Measured properties

As measured, SrFe12O19 (hexagonal) is found to have a Curie temperature of 453 °C. Fe3C (Pnma, cementite, approximate) was studied experimentally, and its Curie temperature equals 210 °C. Sr0.8Ca0.2Fe12O19 (ceramic, magnetoplumbite) was studied experimentally, and its Curie temperature equals 462 °C. As measured, LaCo5 is found to have a Curie temperature of 567 °C. Y1.75Eu0.10Tm0.30Ca0.85Fe4.15Ge0.85O12 (Ia-3d, film, garnet, nominal composition, LPE film) was studied experimentally, and its Curie temperature equals 210 °C. Ba2Ni2Fe12O22 (Y-type) was studied experimentally, and its Curie temperature equals 390 °C. As measured, NiFe1.55Al0.45O4 is found to have a Curie temperature of 465 °C. As measured, CrO2 is found to have a Curie temperature of 117 °C. As measured, Co66Fe5Cr9Si5B15 (amorphous) is found to have a Curie temperature of 210 °C. Fe2O3 (γ (maghemite)) was studied experimentally, and its Curie temperature equals 590 °C. As measured, Fe2Zr (Fd-3m, MgCu2 type, stoichiometric composition) is found to have a Curie temperature of 364 °C. As measured, Co0.25Fe2.75O4 (spinel) is found to have a Curie temperature of 555 °C.